formula, source, optical gap [eV]
"As2S3 (amorphous, glass, approximate)", measured, 2.39
"ZnO (film, before annealing)", measured, 3.31
"Al2Se3 (α, 300 K)", measured, 3.1
CuInSnSe4 (298 K), measured, 0.71
"MoO3 (film, CVD at 200 C, as-deposited, mixed amorphous and crystalline, Tauc plot)", measured, 2.89
"ZnO (film, undoped, sputtered at 150 C, optical absorption)", measured, 3.33
"H2Ti4O9 (powder, layered host)", measured, 3.54
"InP (approximate value, 298 K)", measured, 1.3
"CuInSe2 (film, solar cell absorber, 298 K)", measured, 1.0
"Ti0.92Nb0.08O2 (I41/amd, film, anatase, direct allowed extrapolation, polycrystalline, carrier density 2.3-4.0e20 cm-3, transmittance and reflectance)", measured, 3.5
"SnO2 (film, 10% Mg-doped, spin-coated, transmission Tauc plot)", measured, 3.93
"Bi2Te3 (tetradymite, optical absorption edge)", measured, 0.15
"AlSb (optical absorption edge, 300 K)", measured, 1.6
BaTiO3 (bulk), measured, 3.2
"SnTe (Fm-3m, NaCl type)", measured, 0.26
CuInS2 (300 K), measured, 1.53
"NdVO4 (P21/c, monazite, metastable phase recovered after pressure release, UV-vis absorption, 298 K)", measured, 3.26
"Mg0.14Zn0.86O (film, wurtzite, direct, MOCVD film on sapphire, transmittance)", measured, 3.64
"ZnO (P63mc, film, wurtzite, annealed in O2 at 500 C, UV-Vis-NIR transmittance)", measured, 3.18
"CuAlS2 (I-42d, chalcopyrite)", measured, 3.49
Ag2In2GeSe6 (150 K), measured, 1.61
"ZnO (P63mc, film, wurtzite, optical transmission)", measured, 3.28
"ZrO2 (Fm-3m, cubic)", measured, 6.1
"TiO2 (film, anatase, indirect, thin film on FTO, optical absorption)", measured, 3.54